Reported measurements

Experiment gives CuMoO4 (P-1, powder, α, third-order Birch-Murnaghan fit, B0' = 5.1) a bulk modulus of 62 GPa.
Experiment gives SiO2 (quartz, isothermal, 298 K) a bulk modulus of 37.42 GPa.